Measured properties

## Ni (film, evaporated on cleaved Si in ultrahigh vacuum)
Measured results
work function: 5.1 eV

## Ag
Measured results
work function: 4.3 eV

## Ca2N (plane perpendicular to the anionic electron layer)
Measured results
work function: 2.6 eV

## LaB6 ((110) face, effective work function, B/La 6 to 7, 1700 K)
Measured results
work function: 2.98 eV

## U (value at 0 K)
Measured results
work function: 3.3 eV

## Au
Measured results
work function: 5 eV

## Y (polycrystal, Richardson value with fitted prefactor)
Measured results
work function: 3.3 eV

## ZrSi2 (298 K)
Measured results
work function: 3.8 eV

## Ba (film, film evaporated on W(112) at 77 K)
Measured results
work function: 2.52 eV

## Mo (one particular crystal face)
Measured results
work function: 4.53 eV

## CuSbS2 (not thermally treated, after in vacuo surface cleaning, residual Na and oxide)
Measured results
work function: 4.82 eV

## Lu2O3 (effective work function, Richardson constant 120, 1600 K)
Measured results
work function: 3.86 eV